AgBiSe2 (Fm-3m, halite, high-temperature form, 298 K) | lab-measured | unit cell a = 5.82 Å
(NH4)2Na2Hg(P3O9)2 | lab-measured | unit cell a = 13.52 Å, b = 8.36 Å, c = 14.39 Å
AsSbS3 (getchellite) | lab-measured | unit cell a = 11.87 Å, b = 9.03 Å, c = 10.14 Å
Ir (Fm-3m, fcc, 293 K) | lab-measured | unit cell a = 3.83 Å
LuMo2Al4 (I4/mmm, YbMo2Al4 type) | lab-measured | unit cell a = 6.7 Å, c = 5.31 Å
Mn(NH3)6Cl2 (Fm-3m, K2PtCl6 type (J1_1)) | lab-measured | unit cell a = 10.22 Å
ZrW2 (Fd-3m, C15) | lab-measured | unit cell a = 7.63 Å
AgAsS2 (trechmannite, synthetic, hexagonal axes) | lab-measured | unit cell a = 13.97 Å, c = 9.13 Å
Ga2Ti (I41/amd, Ga2Hf type) | lab-measured | unit cell a = 3.93 Å
SrCl2(H2O)6 | lab-measured | unit cell a = 7.93 Å
FePO4 (powder, heterosite, fully charged battery cathode) | lab-measured | unit cell a = 5.81 Å, c = 4.82 Å
Th7S12 (P63/m, powder, Th7S12 type, contains 0.8% O) | lab-measured | unit cell a = 11.07 Å, c = 3.99 Å
Li0.8Mn0.2Cl1.2 (R-3m, powder, rhombohedral, hexagonal axes, 298 K) | lab-measured | unit cell a = 3.74 Å, c = 17.56 Å
CrN | lab-measured | unit cell a = 4.15 Å
MnSb (P63/mmc, NiAs type) | lab-measured | unit cell a = 4.12 Å, c = 5.78 Å
Ni50.3Mn26.9Ga22.8 (Fm-3m, polycrystal, L21 austenite, at low temperature) | lab-measured | unit cell a = 5.83 Å
(NH4)3ZnCl5 (orthorhombic) | lab-measured | unit cell a = 8.74 Å, b = 9.84 Å, c = 12.61 Å
CaNpF6 (P-3c1, LaF3 type) | lab-measured | unit cell a = 6.92 Å, c = 7.1 Å
Tl2Cr2O7 | lab-measured | unit cell a = 7.67 Å, b = 7.33 Å, c = 7.4 Å
NiOOH (P-3m1, trigonal) | lab-measured | unit cell a = 2.81 Å, c = 4.84 Å
CaCo(OH)(AsO4) (cobaltaustinite) | lab-measured | unit cell a = 7.5 Å, b = 9.01 Å, c = 5.92 Å
Pd0.184Zn0.816 (gamma-brass type) | lab-measured | unit cell a = 9.11 Å
LiAlO2 (tetragonal) | lab-measured | unit cell a = 5.17 Å, c = 6.27 Å
Ca0.607Mg0.764Fe0.453Al0.273Ti0.081Cr0.036Si1.786O6 (augite) | lab-measured | unit cell a = 9.73 Å, b = 8.91 Å, c = 5.27 Å